compound	refractive index (experimental)
Y2O3 (film, at 250 nm)	1.914
Al(UO2)2(VO4)2(OH)(H2O)11 (C2/c, at 589 nm, vanuralite, greatest principal value)	1.9
MgCO3(H2O)3 (at 589 nm, nesquehonite, only one index listed)	1.501
SiO2 (amorphous, at 850000 nm, fused silica, millimetre-wave)	1.95
Mn2Al12Si7O31(OH)6 (at 589 nm, davreuxite, middle principal value)	1.68
Cr2O3 (film, at 589 nm)	2.1
CaFeSi2O6 (C2/c, at 589 nm, hedenbergite, synthetic, least principal value)	1.73
SiO2 (amorphous, at 4300 nm, fused silica)	1.37
Zn5AgInS7 (at 1064 nm, in the basal plane, 298 K)	2.32
LiF (at 10120 nm, 291 K)	1.083
Cs2SeO4 (at 589 nm, least principal value, 298 K)	1.5989
CaMgSi2O6 (at 589 nm, diopside, middle principal value)	1.67
KIO4 (at 656 nm, tetragonal, along c)	1.6416
Ag (film, at 900 nm)	0.09
KBr (at 706.52 nm, 295 K)	1.5524
ZrSiO4 (I41/amd, at 589 nm, zircon, along c)	1.992
NaAlSi3O8 (at 589 nm, plagioclase, heat-treated albite, after heat treatment, disordered, greatest principal value)	1.5357
TiO2 (P42/mnm, at 527 nm, rutile, along c)	2.9669
As10.7Ge32.9S56.4 (amorphous, film, at 632.8 nm, unexposed film)	2.34
Al2O3 (R-3c, at 587.6 nm, sapphire)	1.767
BaSO4 (powder, precipitated filler, >97% pure, direction-averaged)	1.64
Zn3AgInS5 (at 639 nm, along c, 298 K)	2.43
SiO2 (at 1529.61 nm, α-quartz, in the basal plane, 291 K)	1.528
Al2O3 (film, at 350 nm)	1.66
KNbO3 (at 1064 nm, principal axis y = a, middle principal value)	2.22
K2CrO4 (Pnma, at 589 nm, tarapacaite, greatest principal value)	1.731
BaTiO3 (at 532.1 nm, point group 4mm, along c)	2.4128
NiSi2 (film, at 619.9 nm, polycrystalline film)	3.115
(NH4)2UO2Cl4(H2O)2 (at 589 nm, middle principal value)	1.633
(NH4)2Mg2(SO4)3 (at 589 nm, only one index listed)	1.55
ZnAs2O4 (at 589 nm, leiteite, least principal value)	1.87
CaCl2(H2O)6 (P321, at 589 nm, antarcticite, along c)	1.492